By experiment, one obtains for Hf (at 600 nm, polished, rms roughness 0.19 um, 298 K) a reflectance of 45 %.
By experiment, one obtains for GaSb (at 619.9 nm, calculated from measured dielectric function) a reflectance of 49 %.
Measurements on Pb2Bi2S5 (Pnma, at 640 nm, cosalite, R1, lower polarised reflectance) yield a reflectance of 40 %.
Measurements on Ag (at 650 nm) yield a reflectance of 93 %.